Reported measurements

formula & method & unit cell \\
\hline
TaBe12 (I4/mmm, ThMn12 type) & experiment & a = 7.32 Å, c = 4.25 Å \\
Nb0.759Al0.241 (Pm-3n, A15, Al content inferred from lattice parameter) & experiment & a = 5.18 Å \\
La2CuO4 (ceramic, orthorhombic, distorted K2NiF4 type, 295 K) & experiment & a = 5.36 Å, b = 13.15 Å, c = 5.41 Å \\
LuFeZn4O7 (P63/mmc, (1,4)-type) & experiment & a = 3.33 Å, c = 32.53 Å \\